Values from experiment

FeTiO3 (R-3, polycrystal, ilmenite, Fe2+ site, for Fe, 5 K) | lab-measured | hyperfine field 43 kOe
Fe2O3 (α, for Fe, 296 K) | lab-measured | hyperfine field 518 kOe
Ti0.24Fe2.76O4 (Fd-3m, spinel, Fe2+-like, A and B sites, for Fe, 298 K) | lab-measured | hyperfine field 398 kOe
Fe2O3 (R-3c, powder, hematite, natural ore component, for Fe, 298 K) | lab-measured | hyperfine field 512 kOe
Cs2FeF5 (for Fe) | lab-measured | hyperfine field 340 kOe
Fe (at dilute 178Hf impurity nuclei in iron metal, for Hf, 4 K) | lab-measured | hyperfine field 633 kOe
Cr1.4Fe0.6O3 (R-3c, corundum, for Fe, 220 K) | lab-measured | hyperfine field 296 kOe
Co0.08Pd0.92 (at 57Fe probe nuclei, for Fe, 88 K) | lab-measured | hyperfine field 330 kOe